Laboratory data

formula & method & hole mass [m_e] \\
\hline
Si (approximate, averaged over direction, light holes) & experiment & 0.16 \\
Ge (smallest effective mass) & experiment & 0.045 \\
InAs (band curvature mass, light holes, 298 K) & experiment & 0.025 \\
CuInSe2 (I-42d, chalcopyrite, light holes, 300 K) & experiment & 0.09 \\